Values from experiment

Task: give the experimental result for Ca3Fe2(SiO4)3 (Ia-3d, at 589 nm, andradite (demantoid), natural gem, Cr-coloured).
Answer: refractive index 1.9

Task: give the experimental result for NaMnPO4 (Pnma, at 589 nm, natrophilite, olivine type, natural mineral, least principal value).
Answer: refractive index 1.7

Task: give the experimental result for Pb3(PO4)2 (at 589 nm, greatest principal value).
Answer: refractive index 2

Q: What refractive index has been measured for Tl2Mg(SeO4)2(H2O)6 (at 589 nm, least principal value)?
A: 1.6.

Task: give the experimental result for HBO2 (P-43n, at 589 nm, cubic, HBO2-I).
Answer: refractive index 1.6

Task: give the experimental result for PbO (at 589 nm, massicot, middle principal value).
Answer: refractive index 2.6

Q: What refractive index has been measured for PbO (at 589 nm, middle principal value)?
A: 2.6.

Q: What refractive index has been measured for Pt (at 630 nm)?
A: 2.2.

Q: What refractive index has been measured for Al6(PO4)5(OH)3(H2O)23 (at 589 nm, vashegyite, greatest principal value)?
A: 1.5.

Task: give the experimental result for ZnS (at 500 nm).
Answer: refractive index 2.4

Task: give the experimental result for CdTe (zincblende, 300 K).
Answer: refractive index 2.8

Q: What refractive index has been measured for Fe2(SO4)3(H2O)7 (at 589 nm, kornelite, natural mineral, middle principal value)?
A: 1.6.

Task: give the experimental result for CdGeP2 (I-42d, at 10000 nm, chalcopyrite, along c).
Answer: refractive index 3.2

Q: What refractive index has been measured for Na2Ru(NO2)5(H2O)2 (at 589 nm, greatest principal value)?
A: 1.7.

Q: What refractive index has been measured for Al (at 1549.8 nm)?
A: 1.4.

Q: What refractive index has been measured for Ca2P2O7 (at 589 nm, along c)?
A: 1.6.